Experimental results

## NaCl (rock-salt)
Measured results
elastic constant C12: 12.9 GPa

## CdSe (constant electric field, 298 K)
Measured results
elastic constant C12: 45.2 GPa

## Cu0.682Al0.281Ni0.037 (bcc austenite β, 298 K)
Measured results
elastic constant C12: 126.84 GPa

## La3Ga5SiO14 (P321, langasite, 293 K)
Measured results
elastic constant C12: 104.7 GPa

## Nd3Ga5O12 (garnet, 293 K)
Measured results
elastic constant C12: 111.55 GPa

## Au (Fm-3m, fcc, 298 K)
Measured results
elastic constant C12: 161 GPa

## CdS (P63mc, wurtzite)
Measured results
elastic constant C12: 52.1 GPa

## H2O (ice I, hexagonal, adiabatic)
Measured results
elastic constant C12: 6.5 GPa

## W (adiabatic, 0 K)
Measured results
elastic constant C12: 204.9 GPa

## Al5SiO9.5 (mullite, 298 K)
Measured results
elastic constant C12: 105 GPa

## MgAl2O4 (Fd-3m, spinel, natural crystal, adiabatic, before heat treatment, 298 K)
Measured results
elastic constant C12: 168.9 GPa

## Dy (hexagonal, 4.2 K)
Measured results
elastic constant C12: 25 GPa

## Y3Ga5O12 (garnet, 300 K)
Measured results
elastic constant C12: 117.3 GPa

## SiO2 (quartz (trigonal), 298 K)
Measured results
elastic constant C12: 7.04 GPa

## LiH (adiabatic, 7Li isotope, 298 K)
Measured results
elastic constant C12: 14.9 GPa

## PbTe (302 K)
Measured results
elastic constant C12: 7.68 GPa